Reported measurements

[measured] Ga2O3 (β, shallow donor, Ga vacancy-hydrogen complex, for H): defect level below the conduction band = 20 meV
[measured] Si (donor, second Se-related level (Se'), optical ionisation energy, for Se): defect level below the conduction band = 205 meV
[measured] Ge (donor, for P): defect level below the conduction band = 13 meV
[measured] FeSi2 (film, β, orthorhombic, donor, approximate, activation energy from extrinsic conductivity, polycrystalline film, for Co): defect level below the conduction band = 50 meV
[measured] Ge (donor, +/0, substitutional, for P): defect level below the conduction band = 13 meV
[measured] GaN (film, donor, thermal activation in doped films, for Si): defect level below the conduction band = 17 meV
[measured] GaAs (shallow donor, for Se): defect level below the conduction band = 5.9 meV
[measured] ZnO (P63mc, wurtzite, shallow donor, Zn site, for Al, 4.2 K): defect level below the conduction band = 52 meV
[measured] SiC (P63mc, film, 4H, donor, deeper of two N sites, extrapolated to zero doping, for N): defect level below the conduction band = 124 meV
[measured] Si (donor, 1s(A1) ground state, for Sb): defect level below the conduction band = 43 meV
[measured] Si (double donor, neutral state D0 (0/+), substitutional, for S): defect level below the conduction band = 318 meV
[measured] InP (film, Fe2+/Fe3+ transition, trap E1 ascribed to iron, OMVPE, undoped n-type, for Fe): defect level below the conduction band = 560 meV
[measured] ZnSe (donor, Zn site, for Ga): defect level below the conduction band = 28 meV
[measured] ZnSe (donor, cation site, for Ga): defect level below the conduction band = 28 meV
[measured] GaN (donor, N site; measured 1s-2p spacing plus effective-mass 2p binding energy, for O): defect level below the conduction band = 34 meV
[measured] SiC (4H, donor, approximate, for N): defect level below the conduction band = 70 meV